Reported measurements

- PbMg0.2333Nb0.4667Ti0.3O3 (poled single crystal, 298 K): piezoelectric coefficient d31 (lab-measured) -921 pC/N
- PbZr0.52Ti0.48O3 (film, (100)-oriented film on substrate): piezoelectric coefficient d31 (lab-measured) -34 pC/N